Laboratory data

composition, source, formation enthalpy [kcal/mol]
Cu2O (291 K), experimental, -42.5
"FeO (nominal composition, nonstoichiometric oxide, 298 K)", experimental, -63.2
HgNa3 (298 K), experimental, -9.3
RbCl (298 K), experimental, -105.1
Na2TeO4 (298 K), experimental, -313
Tl2SeO4 (298 K), experimental, -151
Na4P2O7(H2O2)3 (298 K), experimental, -913.93
"CoCl2 (R-3m, CdCl2 type, 298 K)", experimental, -74.7
CeAl2 (298 K), experimental, -39
"C (amorphous, relative to graphite, carbon from C2F4 hydrogenation, 298 K)", experimental, 1.5
Ca(OH)2 (298 K), experimental, -235.33
Hg(NO3)2(H2O)0.5 (298 K), experimental, -93